Reported measurements

BaY2F8 (along b, 152 K) by measurement -> thermal conductivity 5.8 W/(m K)
Al6Si2O13 (ceramic, mullite, porosity below 5%, 296 K) by measurement -> thermal conductivity 6.1 W/(m K)
Al2O3 (ceramic, nominal 99.5% Al2O3, specific gravity 3.89, 1073 K) by measurement -> thermal conductivity 6.3 W/(m K)
Ag (200 K) by measurement -> thermal conductivity 400 W/(m K)
Pt (273 to 473 K) by measurement -> thermal conductivity 69.9 W/(m K)
Cu (solid at the melting point, 1358 K) by measurement -> thermal conductivity 330 W/(m K)
Fe (99.92% pure, 673.15 K) by measurement -> thermal conductivity 48.846 W/(m K)
MgO (978 K) by measurement -> thermal conductivity 8.37 W/(m K)
AlN (ceramic, sintered at 1750 C with CaF2 and YF3 additives) by measurement -> thermal conductivity 180 W/(m K)
SiO2 (quartz, along c, 293 K) by measurement -> thermal conductivity 10.6 W/(m K)
MgAl2O4 (290 K) by measurement -> thermal conductivity 20 W/(m K)
CaO (1273 K) by measurement -> thermal conductivity 7.96 W/(m K)
CdSb (undoped, 298 K) by measurement -> thermal conductivity 1.1 W/(m K)
S (rhombic, 294 K) by measurement -> thermal conductivity 0.28 W/(m K)
C (graphite, single crystal or low-porosity sintered, 373 K) by measurement -> thermal conductivity 178 W/(m K)
Ti (polycrystal, 1000 K) by measurement -> thermal conductivity 21 W/(m K)
Pt (1200 K) by measurement -> thermal conductivity 83.2 W/(m K)
Sm (polycrystal, 373.2 K) by measurement -> thermal conductivity 13 W/(m K)
C (polycrystal, graphite, pyrolytic graphite, highly oriented, processed below 2500 C, along c, 533 K) by measurement -> thermal conductivity 1.7 W/(m K)
ThO2 (673 K) by measurement -> thermal conductivity 5.86 W/(m K)
Gd3Sc2Al3O12 (83 K) by measurement -> thermal conductivity 11.6 W/(m K)
Fe (polycrystal, vacuum-melted electrolytic iron, mean grain count 10, 83 K) by measurement -> thermal conductivity 184 W/(m K)
NdB6 (ceramic, lattice part, total minus Wiedemann-Franz electronic part, hot-pressed, 298 K) by measurement -> thermal conductivity 14.2 W/(m K)
BaB2O4 (beta, in the basal plane, 298 K) by measurement -> thermal conductivity 1.2 W/(m K)